MgCO3 (R-3c, at 589 nm, magnesite, pure, in the basal plane) was studied experimentally, and its refractive index equals 1.7. As measured, KCu(CN)2 (at 589 nm, least principal value) is found to have a refractive index of 1.589. As measured, SbTaO4 (at 589 nm, stibiotantalite, least principal value) is found to have a refractive index of 2.37. As measured, Ba2NaNb5O15 (at 1014 nm, middle principal value) is found to have a refractive index of 2.261.